Values from experiment

| formula | Pockels coefficient [pm/V], lab-measured |
|---|---|
| KH2PO4 (r63) | 9.9 |
| CdS (at 633 nm, r51, unclamped) | 1.6 |
| Ba2NaNb5O15 (at 633 nm, orthorhombic, tungsten bronze type, r33) | 48 |
| Ba2NaNb5O15 (at 633 nm, r23, clamped (high frequency)) | 8 |